formula	microindentation hardness (measured) [kgf/mm²]
Rh7B3 (load 50 g)	777
Al0.9973Si0.0027 (polycrystal, solid-solution grain in air-cooled alloy, composition from hardness calibration curve, 298 K)	25